Nd (293 K) by measurement -> unit cell a = 3.66 Å, c = 11.8 Å
AgFe3(SO4)2(OH)6 (alunite type) by measurement -> unit cell c = 16.43 Å
Li0.5Cr2In0.5O4 (spinel, 1:1 tetrahedral cation order) by measurement -> unit cell a = 8.411 Å
Ca4La6Si4P2O26 (P63/m, apatite) by measurement -> unit cell a = 9.62 Å, c = 7.07 Å
SmTe (Fm-3m, NaCl type) by measurement -> unit cell a = 6.601 Å
HgBa2Ca2Cu3O8 (Hg-1223) by measurement -> unit cell a = 3.85 Å, c = 15.78 Å
AuPb2BiTe2S3 (buckhornite, orthorhombic) by measurement -> unit cell c = 9.322 Å
Hf (Im-3m, β, A2 (bcc), high-temperature phase) by measurement -> unit cell a = 3.615 Å